Experimental results

- SiC (105R): unit cell (experimental) c = 264.54 Å
- Si3N4 (α, wool): unit cell (experimental) a = 7.752 Å, c = 5.62 Å